[measured] ZnSe: bulk modulus = 64 GPa
[measured] KCl (Fm-3m, rock salt, adiabatic, 295 K): bulk modulus = 18 GPa
[measured] PbSe (298 K): bulk modulus = 54 GPa
[measured] GdAlO3 (Pnma, GdFeO3-type perovskite, isothermal, from high-pressure compression): bulk modulus = 191 GPa